Measured properties

By experiment, one obtains for Fe3Si (approximate) a Curie temperature of 800 K.
Measurements on EuS (film, tunnel barrier layer) yield a Curie temperature of 16 K.
Measurements on Pr0.2Gd0.3Sr0.36Ba0.14CoO3 (rhombohedral perovskite) yield a Curie temperature of 143 K.
Measurements on La0.7Ca0.3MnO3 (approximate) yield a Curie temperature of 250 K.
By experiment, one obtains for Cu0.5Ni0.5 (annealed) a Curie temperature of 62.5 K.
Measurements on Fe51Ni49 yield a Curie temperature of 773 K.
By experiment, one obtains for SmNi4B a Curie temperature of 39 K.
Measurements on Pr2Co13Mn4 yield a Curie temperature of 648 K.
Measurements on LiFe5O8 yield a Curie temperature of 903 K.
Measurements on Sm2Mo2O7 (Fd-3m, pyrochlore) yield a Curie temperature of 93 K.
Measurements on Fe80B20 (amorphous) yield a Curie temperature of 647 K.
By experiment, one obtains for Ho3Fe5O12 (garnet) a Curie temperature of 553 K.
By experiment, one obtains for Tb (ferro- or ferrimagnetic to antiferromagnetic on heating) a Curie temperature of 220 K.
By experiment, one obtains for LaBaMn2O6 (powder, A-site ordered perovskite, approximate; A-site ordered) a Curie temperature of 330 K.
Measurements on EuO yield a Curie temperature of 69.2 K.
Measurements on Fe48.6Ni51.4 (fcc) yield a Curie temperature of 773 K.
Measurements on Cr5S6 (ferrimagnetic between 170 and 305 K) yield a Curie temperature of 305 K.
By experiment, one obtains for La0.7Ca0.3Mn0.97Cu0.03O3 a Curie temperature of 217 K.
Measurements on GdN yield a Curie temperature of 69 K.
By experiment, one obtains for UP0.25S0.75 (Fm-3m, rocksalt) a Curie temperature of 167 K.
By experiment, one obtains for CrO2 (powder, tetragonal) a Curie temperature of 389 K.
By experiment, one obtains for (Pd0.75Ag0.25)0.99Fe0.01 a Curie temperature of 6.5 K.
Measurements on NpC0.93 (Fm-3m, powder, NaCl type, ferromagnetic to antiferromagnetic (AFM-I) transition on heating) yield a Curie temperature of 220 K.
Measurements on La0.7Sr0.3Mn0.93Fe0.07O3 (polycrystal, nanocrystalline grains) yield a Curie temperature of 305.03 K.
By experiment, one obtains for NdFe12B6 (sample not single phase) a Curie temperature of 205 K.
By experiment, one obtains for Ga0.98Mn0.02As (film, annealed epitaxial film, 70-200 nm thick) a Curie temperature of 30 K.
By experiment, one obtains for Sm3Fe5O12 (Ia-3d, garnet) a Curie temperature of 560 K.
By experiment, one obtains for Eu1.003O (Eu-rich, metal-insulator type, approximate composition, second sample) a Curie temperature of 70.6 K.
By experiment, one obtains for DyRhSi (Pnma, TiNiSi type) a Curie temperature of 25 K.
Measurements on Gd0.667Y0.333 yield a Curie temperature of 211 K.
By experiment, one obtains for MnBi (P63/mmc, NiAs type, low-temperature phase, first-order structural transition where ferromagnetism is lost) a Curie temperature of 628 K.
By experiment, one obtains for Co2MnGe (Heusler) a Curie temperature of 905 K.